SiO2 (at 340 nm, quartz, in the basal plane) by measurement -> refractive index 1.5675
Al2O3 (R-3c, at 690 nm, corundum, birefringent) by measurement -> refractive index 1.76
BaSnSi3O9 (at 589 nm, pabstite, in the basal plane) by measurement -> refractive index 1.685
Se (at 3390 nm, γ, hexagonal, along c, 296 K) by measurement -> refractive index 3.46
BaF2 (high-frequency electronic limit, n infinity) by measurement -> refractive index 1.4663
TiO2 (P42/mnm, at 691 nm, rutile, along c, 298 K) by measurement -> refractive index 2.8294
ZnS (at 1000 nm, Irtran 2 material, 293 K) by measurement -> refractive index 2.2907
Pb5(PO4)3Cl (at 691 nm, pyromorphite, in the basal plane) by measurement -> refractive index 2.041
Mg(OH)2 (at 589 nm, trigonal, along c) by measurement -> refractive index 1.58
SiO2 (at 589 nm, coesite, least principal value) by measurement -> refractive index 1.593
Co(NH3)3(NO2)3 (first of two listed entries, middle principal value) by measurement -> refractive index 1.749
Ca0.81Sr0.19SiO3 (μ, in the basal plane) by measurement -> refractive index 1.623
Ca2AlFeO5 (at 671 nm, brownmillerite, lithium light, least principal value) by measurement -> refractive index 1.96
Si3N4 (amorphous, film, at 632.8 nm) by measurement -> refractive index 1.926
Cu3Pb(VO4)2Cl2 (at 589 nm, greatest principal value) by measurement -> refractive index 2.35
AgGaS2 (at 625 nm, in the basal plane, 293 K) by measurement -> refractive index 2.5577